ZnO (A1) was studied experimentally, and its zone-centre LO phonon equals 573 cm⁻¹.
GaSb (F-43m, zincblende, 4.2 K) was studied experimentally, and its zone-centre LO phonon equals 240.3 cm⁻¹.